formula, source, pressure derivative of the bulk modulus
YBa2Cu4O8 (powder), lab-measured, 8
"C70 (R-3m, rhombohedral (rh), 296 K)", lab-measured, 14
RbI (300 K), lab-measured, 5.3
"CaMgSi2O6 (C2/c, diopside, adiabatic, 298 K)", lab-measured, 4.8
Sb2S3, lab-measured, 7.9
LiF, lab-measured, 5.2
"Cd0.5Mn0.5Te (F-43m, zincblende)", lab-measured, 4.1
MgO (isothermal), lab-measured, 4.5
"CaF2 (Fm-3m, fluorite, isothermal, 298 K)", lab-measured, 4.7
"Ag (adiabatic modulus, isothermal pressure derivative, 298 K)", lab-measured, 6.2
"Fe3C (zero-pressure value from fit to data up to 73 GPa, 300 K)", lab-measured, 5.2
BaFBr, lab-measured, 7.6
"Fe3Al2Si3O12 (almandine garnet, isothermal)", lab-measured, 5.6
PbSe (6-coordinate), lab-measured, 4.1
"Fe5Si3 (P63/mcm, hexagonal P6_3/mcm, third-order Birch-Murnaghan fit, 298 K)", lab-measured, 3.6
"(Mg0.91Fe0.09)2SiO4 (Fd-3m, ringwoodite, isothermal, Birch-Murnaghan fit with bulk modulus fixed at 187 GPa, Au pressure scale, 300 K)", lab-measured, 4.4